Experimental results

P (yellow, specific gravity relative to water, 293 K) by measurement -> density 1.82 g/cm³
Sb2S3 (red) by measurement -> density 4.15 g/cm³
As (A7, 293 K) by measurement -> density 5.72 g/cm³
KCl0.618Br0.382 (Fm-3m, rock salt, X-ray density, 298 K) by measurement -> density 2.302 g/cm³
InAs (F-43m, zincblende, 300 K) by measurement -> density 5.69 g/cm³
H2MoO4(H2O)1 (given as specific gravity) by measurement -> density 3.124 g/cm³
B4C (rhombohedral) by measurement -> density 2.52 g/cm³
Mn7C3 by measurement -> density 7.35 g/cm³
Tl2SiS3 (triclinic, calculated from lattice parameters) by measurement -> density 5.57 g/cm³
Ba(Ho0.5Pa0.5)O3 (perovskite-type) by measurement -> density 7.651 g/cm³
Al by measurement -> density 2.71 g/cm³
AlB12 by measurement -> density 2.54 g/cm³
HgI2 (α (red, tetragonal)) by measurement -> density 6.28 g/cm³
BaLi2Si (Pmmn, experimental) by measurement -> density 2.95 g/cm³
Sr14GaAs11 (calculated from X-ray cell, 130 K) by measurement -> density 4.676 g/cm³
CrO2 (P42/mnm, rutile) by measurement -> density 4.9 g/cm³
Mn (293 K) by measurement -> density 7.41 g/cm³
Ni (99% purity) by measurement -> density 8.9 g/cm³
Ir (293 K) by measurement -> density 22.64 g/cm³
PbMoO4 (given as specific gravity) by measurement -> density 6.92 g/cm³
Ag2Te (hessite) by measurement -> density 8.4 g/cm³
MgSb2O4 (P42/mbc) by measurement -> density 5.09 g/cm³
Ca10(SiO4)3(SO4)3F2 (fluorellestadite) by measurement -> density 3.03 g/cm³
Y2(WO4)3 by measurement -> density 4.4 g/cm³
Al2Si2O5(OH)4 (P1, kaolinite, from X-ray cell) by measurement -> density 2.601 g/cm³
Pt0.9Ir0.1 (approximate value) by measurement -> density 21.5 g/cm³
B (α (rhombohedral)) by measurement -> density 2.46 g/cm³
Ag2Ba6CdSn4S16 (cubic, calculated from X-ray cell) by measurement -> density 4.44 g/cm³
LiIO3 by measurement -> density 4.47 g/cm³
BiTeI (experimental density) by measurement -> density 6.91 g/cm³
USi3 (Pm-3m, L12 type) by measurement -> density 8.15 g/cm³
NaAlSi3O8 (high albite) by measurement -> density 2.605 g/cm³